Values from experiment

Experiment gives Al (enthalpy term of linear free energy of melting) a heat of fusion of 11 kJ/mol.
Experiment gives KCN (derived from binary phase diagrams) a heat of fusion of 15 kJ/mol.
Experiments find that Pu has a heat of fusion of 2.8 kJ/mol.
Experiments find that FeSi2 has a heat of fusion of 89 kJ/mol.